Bi4Rh has no band gap: it is a metal. BiLa has a band gap of 0 eV. It is a metal.